Experimental results

NH4H2PO4 (sign convention uncertain, pressure probably taken as positive, 193 K) by measurement -> piezoelectric coefficient d36 -69 pC/N
KH2PO4 (sign convention uncertain, 293 K) by measurement -> piezoelectric coefficient d36 21 pC/N
Li2SO4(H2O) (monoclinic, class 2, 298 K) by measurement -> piezoelectric coefficient d36 -4.2 pC/N
KH2AsO4 (273 K) by measurement -> piezoelectric coefficient d36 22.4 pC/N